Reported measurements

Experiments find that Cd (enthalpy of atomization at 298 K, 298 K) has a cohesive energy of 27 kcal/mol.
Experiments find that Al (0 K) has a cohesive energy of 77 kcal/mol.
Experiments find that Ge (enthalpy of atomization at 300 K, 300 K) has a cohesive energy of 90 kcal/mol.
Experiment gives Pt (298 K) a cohesive energy of 127 kcal/mol.
Experiment gives Ga (heat of atomization, 300 K) a cohesive energy of 69 kcal/mol.
Experiments find that MgTe (four-coordinate structure) has a cohesive energy of 132 kcal/mol.
Experiment gives Tl (enthalpy of formation of gaseous atoms at 298 K, 298 K) a cohesive energy of 44 kcal/mol.
Experiment gives W (298 K) a cohesive energy of 210 kcal/mol.
Experiments find that Co (P63/mmc, hcp, heat of sublimation) has a cohesive energy of 102 kcal/mol.
Experiment gives CdI2 (P-3m1, CdI2 type) a cohesive energy of 126 kcal/mol.
Experiment gives V (enthalpy of atomisation at 298 K, 298 K) a cohesive energy of 123 kcal/mol.
Experiments find that Au (latent heat of vaporization) has a cohesive energy of 91 kcal/mol.